Laboratory data

compound & method & density [g/cm³] \\
\hline
Ca2Pb3(AsO4)3Cl (hedyphane, average value for the mineral) & experiment & 5.81 \\
Se (hexagonal A8) & experiment & 4.79 \\
CaCO3 (P63/mmc, vaterite, X-ray density) & experiment & 2.65 \\
CsIO3 (monoclinic, 293 K) & experiment & 4.937 \\
SrCO3 (Pnma, strontianite, from specific gravity) & experiment & 3.72 \\
As2S3 (orpiment, specific gravity) & experiment & 3.48 \\
K7V5W8O40(H2O)12 (P-43m) & experiment & 4 \\
CuS & experiment & 4.68 \\